Values from experiment

[measured] ZnSnAs2 (I-42d, chalcopyrite, 300 K): thermal conductivity = 15 W/(m K)
[measured] Al2O3 (R-3c, sapphire, along 60° to c, 273 K): thermal conductivity = 46.06 W/(m K)
[measured] Bi (293 K): thermal conductivity = 8.37 W/(m K)
[measured] BeO (substrate material, 298 K): thermal conductivity = 280 W/(m K)
[measured] Tc (hcp, 298 K): thermal conductivity = 51 W/(m K)
[measured] Al2O3 (ceramic, refractory alumina, 373.2 K): thermal conductivity = 28 W/(m K)
[measured] Si3N4 (P63/m, β, single grain within a sintered ceramic, along c): thermal conductivity = 180 W/(m K)
[measured] C (amorphous, 1000 K): thermal conductivity = 2.5 W/(m K)
[measured] Cd (in the basal plane, 400 K): thermal conductivity = 101 W/(m K)
[measured] C (graphite, along c, 298 K): thermal conductivity = 6.9 W/(m K)
[measured] ZnGeP2 (chalcopyrite): thermal conductivity = 35 W/(m K)
[measured] Se (amorphous, 300 K): thermal conductivity = 0.528 W/(m K)
[measured] KI (194 K): thermal conductivity = 4.6 W/(m K)
[measured] Fe0.71Ni0.29 (polycrystal, 293 K): thermal conductivity = 13 W/(m K)
[measured] Yb (500 K): thermal conductivity = 33.5 W/(m K)
[measured] AlN (ceramic, sintered with 4.2% yttria additive): thermal conductivity = 160 W/(m K)